As measured, CaH2 (PbCl2 type, 298 K) is found to have a formation enthalpy of -44.5 kcal/mol.
LiBO2 (298 K) was studied experimentally, and its formation enthalpy equals -246.7 kcal/mol.
PtI4 was studied experimentally, and its formation enthalpy equals -21.1 kcal/mol.
CaBr2 was studied experimentally, and its formation enthalpy equals -155 kcal/mol.
As measured, BaCl2 (298 K) is found to have a formation enthalpy of -197 kcal/mol.
As measured, Fe2(MoO4)3 (298 K) is found to have a formation enthalpy of -702 kcal/mol.
As measured, LaCl3 (298 K) is found to have a formation enthalpy of -255.91 kcal/mol.
As measured, NiTi2 (fcc, 298 K) is found to have a formation enthalpy of -20 kcal/mol.
AlCl3 (291 K) was studied experimentally, and its formation enthalpy equals -166.8 kcal/mol.
Ni2SiO4 (from 800-1100 C equilibria, heat capacity assumed equal to Fe2SiO4, 298 K) was studied experimentally, and its formation enthalpy equals -329.4 kcal/mol.
As measured, CeO2 (fluorite, 298 K) is found to have a formation enthalpy of -260.2 kcal/mol.
Ca3(PO4)2 (298 K) was studied experimentally, and its formation enthalpy equals -983 kcal/mol.
As measured, Zn(NO3)2 (298 K) is found to have a formation enthalpy of -115.12 kcal/mol.
As measured, KF(HF)3 (298 K) is found to have a formation enthalpy of -373 kcal/mol.
Pu(SO4)2 (298 K) was studied experimentally, and its formation enthalpy equals -526 kcal/mol.
As measured, Ag2CO3 (298 K) is found to have a formation enthalpy of -119.5 kcal/mol.